Measurements on Al12(SO4)5(OH)26(H2O)20 (zaherite) yield a density of 2 g/cm³.

Measurements on CaSO4(H2O)2 (powder, gypsum, typical pigment, from specific gravity) yield a density of 2.4 g/cm³.

By experiment, one obtains for Lu2Ni17 (from lattice constants) a density of 9.6 g/cm³.

By experiment, one obtains for PbAlF3(OH)2 (P-1, artroeite) a density of 5.5 g/cm³.

By experiment, one obtains for CuYbPbS3 (orthorhombic, calculated from X-ray cell) a density of 7 g/cm³.

Measurements on La0.8Ca0.2Cr0.87Co0.1Cu0.03O3 (powder, orthorhombic perovskite, X-ray density) yield a density of 6.2 g/cm³.

Measurements on HgCl2 (293 to 298 K) yield a density of 5.4 g/cm³.

By experiment, one obtains for SiO2 (amorphous, fiber) a density of 2.2 g/cm³.

By experiment, one obtains for (CaO)4(Al2O3)(H2O)11 a density of 2.1 g/cm³.

Measurements on KAl2(AlSi3O10)(OH)2 (muscovite-3T, calculated from X-ray cell) yield a density of 2.8 g/cm³.

By experiment, one obtains for NaNO3 (trigonal) a density of 2.3 g/cm³.

By experiment, one obtains for Sb (rhombohedral, 293 K) a density of 6.7 g/cm³.

Measurements on MgB2O4(H2O)3 (pinnoite) yield a density of 2.3 g/cm³.

Measurements on BaCu3(VO4)2(OH)2 (vesignieite, observed specific gravity) yield a density of 4.6 g/cm³.

Measurements on Ca3Al2(SiO4)3 (Ia-3d, grossularite, specific gravity) yield a density of 3.5 g/cm³.

Measurements on C (diamond) yield a density of 3.5 g/cm³.